Values from experiment

By experiment, one obtains for CdBr2 (298 K) a standard entropy of 34.9 cal/(mol K).

Measurements on ZnS (F-43m, sphalerite, 298.15 K) yield a standard entropy of 13.77 cal/(mol K).

Measurements on W5Si3 (298 K) yield a standard entropy of 59.1 cal/(mol K).

By experiment, one obtains for Na2Al2Si4O12 (crystalline, not glass, 298 K) a standard entropy of 64.07 cal/(mol K).